Laboratory data

## HoNi2B2C (for Ho, 2 K)
Measured results
ordered moment: 9.06 μB

## Mn4N (sites neighbouring N, approximate, for Mn)
Measured results
ordered moment: 1 μB